| formula | unit cell, measured |
|---|---|
| Xe (fcc) | a = 6.35 Å |
| AgGaGe5Se12 (orthorhombic γ-phase) | c = 7.14 Å |
| MnO2 (Fd-3m, λ (spinel type), Li removed by acid leaching) | a = 8.04 Å |
| CuSi2P3 (298 K) | a = 5.25 Å |
| Fe2CdO4 (spinel) | a = 8.75 Å |
| Mn9Si2 (μ) | a = 16.99 Å, b = 28.63 Å, c = 4.66 Å |
| K2BaCo(NO2)6 (Fm-3) | a = 10.65 Å |
| Bi2Sr2Ca2Cu3O10 (2223, tetragonal) | a = 3.8 Å, c = 37.1 Å |